Laboratory data

In the laboratory, ZnTe (approximate) shows a melting point of 1290 °C. According to lab measurements, Na3V2B3O11 has a melting point of 840 °C. In the laboratory, Ca3(AsO4)2 (melts with decomposition) shows a melting point of 1500 °C. According to lab measurements, Cd (hexagonal) has a melting point of 321 °C. According to lab measurements, Cd0.3Mn0.7Te (approximate) has a melting point of 1060 °C. According to lab measurements, CsCl (cubic) has a melting point of 646 °C. According to lab measurements, B5H11 (P21/c) has a melting point of -123.3 °C. In the laboratory, BaS (cubic) shows a melting point of 2230 °C. In the laboratory, Al2O3 (ceramic, 99% Al2O3 ceramic) shows a melting point of 2025 °C. According to lab measurements, Ca3SiO5 (R3m, R (hatrurite)) has a melting point of 2070 °C. According to lab measurements, LaAlO3 (trigonal perovskite) has a melting point of 2100 °C. In the laboratory, Na2UO4 shows a melting point of 1635 °C. According to lab measurements, BaCa2Si2O7 has a melting point of 1320 °C. According to lab measurements, YVO4 (congruent) has a melting point of 1840 °C. In the laboratory, Rh (rounded to nearest 10 C) shows a melting point of 1970 °C. In the laboratory, Nb5Si3 (I4/mcm, β, W5Si3 type, congruent) shows a melting point of 2480 °C. In the laboratory, Po shows a melting point of 245 °C. In the laboratory, B (β) shows a melting point of 2092 °C. In the laboratory, Cs2S3 shows a melting point of 217 °C. According to lab measurements, La3Ga5SiO14 (langasite type) has a melting point of 1470 °C. In the laboratory, KCr(SO4)2(H2O)12 (cubic, incongruent) shows a melting point of 89 °C. According to lab measurements, Au2Ti has a melting point of 1465 °C. In the laboratory, BN (α) shows a melting point of 3000 °C. According to lab measurements, CrOF4 has a melting point of 55 °C.